Reported measurements

V3Co0.1Rh0.9 (Pm-3n, Cr3Si type) | experimental | unit cell a = 4.775 Å
ZrNBr (α, FeOCl type) | experimental | unit cell a = 4.116 Å, b = 3.581 Å, c = 8.701 Å
Si44.5I9.5 (Pm-3n, clathrate-I) | experimental | unit cell a = 10.419 Å
Rh17Ge22 (tetragonal, Nowotny chimney-ladder) | experimental | unit cell c = 78.45 Å
K2Ir(OH)6 (R-3, Na2Sn(OH)6 type) | experimental | unit cell a = 6.41 Å, c = 12.736 Å
Ni50Ga42Ge8 (P213, B20 type) | experimental | unit cell a = 4.649 Å
KNbO3 (powder, orthorhombic perovskite, Amm2 setting) | experimental | unit cell a = 3.973 Å, b = 5.695 Å, c = 5.721 Å
U (powder, α, 188 K) | experimental | unit cell a = 2.845 Å, b = 5.864 Å, c = 4.942 Å
Yb3Ge5 (P-62m, powder, hP8-Th3Pd5 type) | experimental | unit cell a = 6.843 Å, c = 4.176 Å
Pt (Fm-3m, fcc) | experimental | unit cell a = 3.914 Å
MgFe2O4 (Fd-3m, spinel, synthetic) | experimental | unit cell a = 8.383 Å
MgCaAl(PO4)2(OH)(H2O)4 (overite, orthorhombic) | experimental | unit cell a = 14.723 Å
Lu3Ga5O12 (Ia-3d, garnet) | experimental | unit cell a = 12.172 Å
Ag3AuS2 (cubic) | experimental | unit cell a = 9.72 Å
PbYb3Nb6Cl15O6 (powder, cubic) | experimental | unit cell a = 13.842 Å
NbCl5 (monoclinic) | experimental | unit cell a = 18.3 Å, b = 17.98 Å, c = 5.888 Å